## PbSe (long-wavelength limit, n infinity)
Experimental results
refractive index: 4.7

## Ca6Mn2(SO4)2(CO3)2(OH)12(H2O)24 (P63, at 589 nm, jouravskite, along c)
Experimental results
refractive index: 1.5

## KCa4Si8O20F(H2O)8 (at 589 nm, apophyllite, in the basal plane)
Experimental results
refractive index: 1.5

## CaMoO4 (at 589 nm, powellite, in the basal plane)
Experimental results
refractive index: 2

## Ca2Mg5Si8O22F2 (at 589 nm, least principal value)
Experimental results
refractive index: 1.6

## MgF2 (at 400 nm)
Experimental results
refractive index: 1.4

## CdS (at 1500 nm, in the basal plane, 293 K)
Experimental results
refractive index: 2.3

## InP (at 88.5 nm)
Experimental results
refractive index: 0.69

## ZnSiAs2 (at 1600 nm, along c, 298 K)
Experimental results
refractive index: 3.3

## Zr(SO4)2(H2O)4 (Fddd, at 589 nm, middle principal value)
Experimental results
refractive index: 1.6

## SnO2 (P42/mnm, at 589 nm, cassiterite, least principal value)
Experimental results
refractive index: 2

## Co(ClO4)2(H2O)6 (at 589 nm, middle principal value)
Experimental results
refractive index: 1.5

## NaBSi3O8 (P-1, at 589 nm, reedmergnerite, greatest principal value)
Experimental results
refractive index: 1.6

## (NH4)0.07K0.93H2PO4 (film, at 589.3 nm, epitaxial single-crystal film on (100) KDP, along c)
Experimental results
refractive index: 1.5

## Be2(OH)BO3 (hambergite)
Experimental results
refractive index: 1.6

## LiAlSi4O10(H2O)2.5 (at 589 nm, no visible birefringence)
Experimental results
refractive index: 1.5

## Y2O3 (ceramic, at 4000 nm, cubic)
Experimental results
refractive index: 1.9

## GaP (at 1550 nm)
Experimental results
refractive index: 3

## Na4Fe2(SO4)4(OH)2(H2O)3 (at 589 nm, metasideronatrite, least principal value)
Experimental results
refractive index: 1.5

## Na2B4O7 (at 589 nm, least principal value)
Experimental results
refractive index: 1.5

## Pb5(PO4)3Cl (at 589 nm, pyromorphite, along c)
Experimental results
refractive index: 2

## ZnTe (at 10600 nm, cubic)
Experimental results
refractive index: 2.7

## Mn1.6Fe0.4SiO4 (Pnma, at 589 nm, olivine, least principal value)
Experimental results
refractive index: 1.8

## LiAlSi2O6(H2O) (at 589 nm, bikitaite, greatest principal value)
Experimental results
refractive index: 1.5